## SrTiO3 (thermodynamic, from αK_T/ρC_V)
Measured results
Grüneisen parameter: 1.9

## Sc
Measured results
Grüneisen parameter: 1.2